Pd80Si20 (amorphous, for H) by measurement -> diffusion prefactor D0 0.003 cm²/s
Li2SO4 (face-centred cubic, for K, 863 to 1093 K) by measurement -> diffusion prefactor D0 0.00018 cm²/s
Se (polycrystal, for Tl, 323 to 473 K) by measurement -> diffusion prefactor D0 1.4e-06 cm²/s
Si (intrinsic, inert ambient, for P) by measurement -> diffusion prefactor D0 0.6 cm²/s
Th (beta, for N, 1723 to 1988 K) by measurement -> diffusion prefactor D0 0.0032 cm²/s
GaAs (film, epitaxial, for Zn) by measurement -> diffusion prefactor D0 0.00063 cm²/s
Ca5(PO4)3F (apatite, for Pb) by measurement -> diffusion prefactor D0 0.0002 cm²/s
Si (interstitial Cu, intrinsic diffusion, for Cu) by measurement -> diffusion prefactor D0 0.0003 cm²/s